Laboratory data

When ZnO (polycrystal, hexagonal, 293 K) is measured, the bulk modulus is 143 GPa.

When B (γ-B28) is measured, the bulk modulus is 237 GPa.

When V2O3 (R-3c, karelianite, isothermal, pressure derivative assumed 4) is measured, the bulk modulus is 171 GPa.

When Ti0.728Nb0.2286Zr0.0209Ta0.0069O0.0156 (Im-3m, β (bcc), composition converted from wt%) is measured, the bulk modulus is 102 GPa.

Researchers measured MgCO3 (R-3c, powder, magnesite, K0' = 4) and found that its bulk modulus is 103 GPa.

When EuSe (Fm-3m, cubic) is measured, the bulk modulus is 52 GPa.